Reported measurements

compound & method & density [g/cm³] \\
\hline
Sm6MnGe2S14 (hexagonal, calculated from X-ray cell) & experiment & 5.162 \\
LaC2 (α, tetragonal) & experiment & 5.35 \\
P (white (alpha, phosphorus I), cubic, given as specific gravity) & experiment & 1.8232 \\
Na2SO4(H2O)10 (P21/c, mirabilite) & experiment & 1.49 \\
Pu2O3 & experiment & 10.2 \\
Mn3(PO4)B(OH)6 (seamanite, specific gravity) & experiment & 3.128 \\
Cu0.64Y3Sn1.09S7 (hexagonal) & experiment & 4.374 \\
V & experiment & 6.2 \\
YS (cubic) & experiment & 4.51 \\
Al6(BO3)5F3 (P63/m, jeremejevite) & experiment & 3.28 \\
NaAlSi3O8 (low albite, natural, 98.5% Ab) & experiment & 2.6245 \\
MgSiO3 (Pbca, enstatite, theoretical density) & experiment & 3.21 \\
Ga (Cmcm, gamma, metastable form, at its melting point) & experiment & 6.2 \\
MgAl2O4 (spinel, natural gemstone, specific gravity) & experiment & 3.6 \\
AlB12 (P41212, tetragonal) & experiment & 2.557 \\
(NH4)5Ga4SbS10 (cubic) & experiment & 2.511 \\
CsCdPrTe3 (orthorhombic, calculated from X-ray cell) & experiment & 5.515 \\
Mg3Si2O5(OH)4 (lizardite) & experiment & 2.55 \\
Ca2V6O17(H2O)11 (pascoite) & experiment & 2.457 \\
AlO(OH) (Cmcm, boehmite) & experiment & 3.01 \\
GaS (hexagonal) & experiment & 3.75 \\
MgSO4(H2O)4 (starkeyite) & experiment & 2.007 \\
SiO2 (β-quartz (low-temperature form), low-temperature form, at about 573 C transition) & experiment & 2.554 \\
CaS (oldhamite, cubic) & experiment & 2.58 \\
Ag2BaSnSe4 (orthorhombic) & experiment & 5.941 \\
LuI3 (hexagonal) & experiment & 5.6 \\
CaCr2O4 & experiment & 4.8 \\
Ca2NaMg5(AlSi7O22)(OH)2 (edenite) & experiment & 3 \\
KMgSO4Cl(H2O)2.75 (kainite) & experiment & 2.1 \\
Cu2(ReO4)2 & experiment & 5.7 \\
MnO (298 K) & experiment & 5.46 \\
Ag3PO4 & experiment & 6.4 \\